For Ce2Sn5, the band gap is zero.

CsCdCeSe3 is a semiconductor with a band gap of around 2.4 eV.